| compound | melting point [°C], experimental |
|---|---|
| H3BO3 (triclinic, transforms to HBO2) | 169 |
| AmF3 (P-3c1, LaF3 type) | 1393 |